Reported measurements

Task: give the experimental result for CaB3O5OH (at 589 nm, least principal value).
Answer: refractive index 1.608

Task: give the experimental result for ZrO2 (cubic, gemstone cubic zirconia).
Answer: refractive index 2.15

Q: What refractive index has been measured for AlAsO4 (at 589 nm, in the basal plane)?
A: 1.591.

Task: give the experimental result for Ca3Cr2(SiO4)3 (at 589 nm, uvarovite garnet).
Answer: refractive index 1.85

Q: What refractive index has been measured for ZnSiAs2 (at 700 nm, in the basal plane, 300 K)?
A: 3.5579.

Q: What refractive index has been measured for YAlO3 (Pnma, at 1079.6 nm, orthorhombic, least principal value)?
A: 1.929.

Task: give the experimental result for PbSe (film, at 8000 nm).
Answer: refractive index 4.78

Task: give the experimental result for Mg0.95Co0.05TiO3 (film, approximate).
Answer: refractive index 2.08